CePt5 is a metal (E_g = 0 eV).

CeRh2Si2 has no band gap: it is a metal.